Values from experiment

Experiments find that Cr(NH3)6Ni(H2O)6Cl5(NH4Cl)0.5 (Fd-3, for Ni-O) has a bond length of 2.04 Å.
Experiments find that Sn (tetragonal (white), for Sn-Sn) has a bond length of 3.02 Å.
Experiment gives Hg2AlF5(H2O)2 (I4cm, mean, for Al-F) a bond length of 1.8 Å.
Experiment gives Cr2Te3 (P-31c, powder, Cr(1) site, for Cr-Te, 293 K) a bond length of 2.71 Å.